Reported measurements

Experiments find that InP (300 K) has an electron mass of 0.075 m_e.
Experiment gives GaAs (density-of-states, all valleys) an electron mass of 0.067 m_e.
Experiments find that ZnO (density-of-states) has an electron mass of 0.27 m_e.
Experiment gives PbSe (Fm-3m, rock-salt, L-point conduction band minimum, relative to <111>, longitudinal) an electron mass of 0.07 m_e.